SmCl3(H2O)6 (at 589.3 nm, monoclinic, least principal value) was studied experimentally, and its refractive index equals 1.57. GaP (F-43m, zincblende, 298 K) was studied experimentally, and its refractive index equals 3.17. BeAl2O4 (Pnma, at 589 nm, chrysoberyl, greatest principal value) was studied experimentally, and its refractive index equals 1.753. As measured, BaSO4 (at 589 nm, barite, single value for anisotropic crystal) is found to have a refractive index of 1.64.